Values from experiment

Experiment gives SrO an elastic constant C12 of 47 GPa.

Experiment gives CoO (Fm-3m, rock salt) an elastic constant C12 of 147 GPa.

Experiment gives Ti0.7242Nb0.2382Zr0.0197Ta0.0066O0.0112 (Im-3m, β (bcc), composition converted from wt%) an elastic constant C12 of 93 GPa.

Experiments find that BaF2 (frankdicksonite, 298 K) has an elastic constant C12 of 41 GPa.

Experiment gives MgAl2O4 (spinel, 800 K) an elastic constant C12 of 158 GPa.

Experiments find that Pt (Fm-3m, fcc) has an elastic constant C12 of 251 GPa.

Experiments find that Ni3Al (γ') has an elastic constant C12 of 148 GPa.

Experiments find that KCl0.618Br0.382 (298 K) has an elastic constant C12 of 6.6 GPa.

Experiments find that Sr0.5Ba0.5Nb2O6 (tetragonal (4mm)) has an elastic constant C12 of 66 GPa.

Experiment gives Y (P63/mmc, hcp, adiabatic, 300 K) an elastic constant C12 of 28 GPa.

Experiment gives Ba3B6O12 (β, 298 K) an elastic constant C12 of 60 GPa.

Experiment gives Si (298 K) an elastic constant C12 of 61 GPa.

Experiments find that CuBr (F-43m, sphalerite) has an elastic constant C12 of 35 GPa.

Experiment gives Pb (adiabatic, 0 K) an elastic constant C12 of 45 GPa.

Experiment gives Ta (cubic, 298 K) an elastic constant C12 of 156 GPa.

Experiment gives Al (293 K) an elastic constant C12 of 63 GPa.

Experiment gives TiC (Fm-3m, halite) an elastic constant C12 of 106 GPa.

Experiments find that GaAs has an elastic constant C12 of 54 GPa.

Experiments find that CaWO4 (293 K) has an elastic constant C12 of 55 GPa.

Experiments find that KCl (adiabatic, 4 K) has an elastic constant C12 of 5.4 GPa.

Experiment gives K (300 K) an elastic constant C12 of 3.1 GPa.

Experiments find that Ag (Fm-3m, fcc, 298 K) has an elastic constant C12 of 93 GPa.

Experiments find that Mg (298 K) has an elastic constant C12 of 26 GPa.

Experiment gives Pb0.8513Tl0.1487 (77 K) an elastic constant C12 of 43 GPa.